Laboratory data

[lab-measured] AlPO4(H2O)2 (at 589 nm, variscite, another sample, water content may differ, least principal value): refractive index = 1.6
[lab-measured] FeOOH (at 589 nm, greatest principal value): refractive index = 2.5
[lab-measured] BaCl2 (at 589 nm, α, monoclinic, least principal value): refractive index = 1.7
[lab-measured] NiSeO4(H2O)6 (at 434 nm, along c): refractive index = 1.5